Measured properties

According to lab measurements, Na5Al3F14 (P4/mnc, chiolite, measured specific gravity) has a density of 3 g/cm³.
According to lab measurements, Y3Al5O12 (Nd-doped laser crystal) has a density of 4.56 g/cm³.
According to lab measurements, NbC (cubic) has a density of 7.7 g/cm³.
In the laboratory, H2O (R-3c, ice IV, 110 K) shows a density of 1.272 g/cm³.
According to lab measurements, Eu has a density of 5.283 g/cm³.
In the laboratory, YAs (298 K) shows a density of 5.59 g/cm³.
According to lab measurements, Ta (cubic, metal, not powder) has a density of 16.6 g/cm³.
In the laboratory, AlP (F-43m, zincblende) shows a density of 2.401 g/cm³.
According to lab measurements, La1.5Er1.5Si1.67Se7 (hexagonal, calculated from X-ray cell) has a density of 6.0402 g/cm³.
According to lab measurements, PbCl(OH) (Pnma, laurionite) has a density of 6.212 g/cm³.
According to lab measurements, U2AlCu3 (P63/mmc, MgZn2 type) has a density of 12.48 g/cm³.
In the laboratory, MoCl2 (given as specific gravity) shows a density of 3.71 g/cm³.
According to lab measurements, K2Te (Fm-3m, fluorite) has a density of 2.52 g/cm³.
According to lab measurements, Na2B(OH)4Cl (P4/nmm, teepleite) has a density of 2.076 g/cm³.
In the laboratory, BaCa2Al6Si9O30(H2O)2 (armenite, from X-ray cell) shows a density of 2.75 g/cm³.
In the laboratory, LiAlSi2O6(H2O) (P21/m, bikitaite) shows a density of 2.29 g/cm³.
In the laboratory, Na2Ca2(CO3)3 (shortite) shows a density of 2.63 g/cm³.
According to lab measurements, Cr2O3 (eskolaite) has a density of 5.22 g/cm³.
In the laboratory, Mg(NH4)2(SO4)2(H2O)6 (P21/c) shows a density of 1.7 g/cm³.
In the laboratory, Fe3O4 (magnetite, 298 K) shows a density of 5.206 g/cm³.
According to lab measurements, Y6NiGe2S14 (hexagonal, calculated from X-ray cell) has a density of 4.164 g/cm³.
In the laboratory, LiDyP2Se6 (P-1, X-ray density) shows a density of 5 g/cm³.
In the laboratory, Co (initial density of shock-compression samples) shows a density of 8.82 g/cm³.
According to lab measurements, Ag (native silver mineral) has a density of 10.5 g/cm³.
In the laboratory, Ca3Al2(SiO4)3 (Ia-3d, grossular) shows a density of 3.65 g/cm³.
In the laboratory, KrF2 (solid) shows a density of 3.2 g/cm³.
According to lab measurements, Cr2O3 (hexagonal, 298 K) has a density of 5.22 g/cm³.
According to lab measurements, Ca6Al2(SO4)3(OH)12(H2O)26 (ettringite, natural mineral) has a density of 1.77 g/cm³.
According to lab measurements, CaCO3 (Pnma, aragonite, natural, analysed, nearly pure) has a density of 2.936 g/cm³.
In the laboratory, DySF (P4/nmm, tetragonal PbFCl type) shows a density of 7.31 g/cm³.
According to lab measurements, Ca3Fe2(SiO4)3 (Ia-3d, andradite) has a density of 3.835 g/cm³.
According to lab measurements, TiO2 has a density of 4 g/cm³.